Measurements on Si (Fd-3m, diamond, lattice mobility, 300 K) yield an electron mobility of 1417 cm²/(V s).
By experiment, one obtains for Hg0.796Cd0.204Te (3e+13 carriers per cm³, n-type, 77 K) an electron mobility of 270000 cm²/(V s).
Measurements on InP (film, 1.2e+14 carriers per cm³, vapour-phase epitaxy, 300 K) yield an electron mobility of 6060 cm²/(V s).
Measurements on Bi2S2.91Cl0.09 (Pnma, polycrystal, 2.2e+19 carriers per cm³, orthorhombic, n-type, textured, SPS-sintered, >90% dense, measured perpendicular to pressing direction, 298 K) yield an electron mobility of 36.3 cm²/(V s).
By experiment, one obtains for InAs0.4P0.6 (film, n-type, 5e15 to 1e16 per cm3, single-crystal epitaxial film 50-150 um thick, 77 K) an electron mobility of 15000 cm²/(V s).
By experiment, one obtains for In0.9Eu0.1Sb (film, 9.7e+16 carriers per cm³, n-type, MBE grown at 280 C, Hall, 300 K) an electron mobility of 120 cm²/(V s).
Measurements on SiC (6H, 300 K) yield an electron mobility of 250 cm²/(V s).
Measurements on TlBiTe2 (5e+19 carriers per cm³, n-type, highly degenerate, Hall, 300 K) yield an electron mobility of 64 cm²/(V s).
Measurements on BaSnO3 (Pm-3m, cubic perovskite, n-type doped, maximum reported, 298 K) yield an electron mobility of 320 cm²/(V s).
By experiment, one obtains for Ga0.39In0.61As0.85P0.15 (film, 3.2e+15 carriers per cm³, vapour-phase epitaxy, 300 K) an electron mobility of 7900 cm²/(V s).
By experiment, one obtains for Mg2Si0.4Sn0.6 (polycrystal, 3.2e+20 carriers per cm³, n-type, Bi-doped x=0.03, Mg 2.08, 298 K) an electron mobility of 42 cm²/(V s).
Measurements on InSb (approximate, depends on doping and preparation) yield an electron mobility of 80000 cm²/(V s).
By experiment, one obtains for Bi2Se3 (film, 7.4e+19 carriers per cm³, n-type, layered hexagonal platelet PLD film, 298 K) an electron mobility of 81.4 cm²/(V s).
By experiment, one obtains for GaAs (F-43m, film, 1.3e+13 carriers per cm³, zincblende, high-purity epitaxial layer, Hall, 77 K) an electron mobility of 200000 cm²/(V s).
Measurements on SiC (P63mc, film, 3.6e+14 carriers per cm³, 6H, undoped n-type epilayer, MBE-grown, Hall, 298 K) yield an electron mobility of 434 cm²/(V s).
Measurements on NaCl yield an electron mobility of 25 cm²/(V s).